Values from experiment

Si (from specific heat at this temperature, calorimetric, 100 K) | experimental | Debye temperature 572 K
Cu (moderate-temperature value) | experimental | Debye temperature 315 K
TlCl (Pm-3m, CsCl type, diffraction, 298 K) | experimental | Debye temperature 101 K
Ge (Fd-3m, diamond, 290 K) | experimental | Debye temperature 406 K
Mg0.8Fe1.2SiO4 (Fd-3m, spinel, from heat capacity at 350-700 K, calorimetric) | experimental | Debye temperature 840 K
Se | experimental | Debye temperature 135 K
NiSi (film, from parallel-resistor fit to resistivity curve, resistivity) | experimental | Debye temperature 408 K
CdSnAs2 (calorimetric, 290 K) | experimental | Debye temperature 195 K